Bandgap
- PdTh2: 0 eV
- Pt5Th: 0 eV